With a gap of around 1.07 eV, BiCuSO is a semiconductor.

LaCu6 has no gap: it is a metal.